Measured properties

compound	unit cell (lab-measured)
Tl2TeCl6 (Fm-3m, K2PtCl6 type)	a = 10.11 Å
NaNO3 (R-3c, calcite type, 298 K)	a = 5.07 Å, c = 16.82 Å
Sc1.85Gd0.15Mo3O12 (powder, orthorhombic Sc2Mo3O12 type)	a = 13.293 Å, b = 9.564 Å, c = 9.66 Å
Li0.93WO3 (Pm-3m, cubic)	a = 3.722 Å
RuP4 (h (triclinic), 298 K)	a = 7.519 Å, b = 7.145 Å, c = 4.713 Å
KNbO3 (orthorhombic)	b = 3.979 Å
Mo3Al8 (mC22)	a = 9.208 Å, b = 3.638 Å, c = 10.065 Å
Se (γ, hexagonal, 293 K)	a = 4.364 Å, c = 4.959 Å
ZnSe2 (Pa-3, pyrite, synthesized under high pressure)	a = 6.29 Å
TiS2 (hexagonal)	a = 3.408 Å, c = 5.7 Å
PrRu4As12 (Im-3, filled skutterudite)	a = 8.496 Å
Ca(OH)2 (P-3m1)	a = 3.582 Å, c = 4.904 Å
Ca4Fe2(PO4)4(OH)2(H2O)3 (xanthoxenite)	a = 6.7 Å, b = 8.85 Å, c = 6.54 Å
MnO2 (ramsdellite, Pnam setting)	a = 9.32 Å, c = 2.85 Å
Zr0.8Ti0.2Co1.6Al0.4 (P63/mmc, C14, nominal alloy composition, C14 and C15 phases coexist)	a = 4.993 Å, c = 8.043 Å
In2Se3 (layered, 298 K)	a = 4.025 Å